Reported measurements

Experiments find that ZnO (hexagonal) has a piezoelectric coefficient e33 of 1.3 C/m².

Experiments find that Pb(Mg0.2333Nb0.4667Ti0.30)O3 ([001]-poled, multidomain, macroscopic 4mm, 298 K) has a piezoelectric coefficient e33 of 27 C/m².

Experiment gives ZnO a piezoelectric coefficient e33 of 1.1 C/m².

Experiment gives (Pb0.94Sr0.06)(Ti0.47Zr0.53)O3 (ceramic, poled, derived from measured d and compliances, 298 K) a piezoelectric coefficient e33 of 15 C/m².

Experiments find that ZnO (P63mc, wurtzite) has a piezoelectric coefficient e33 of 1.1 C/m².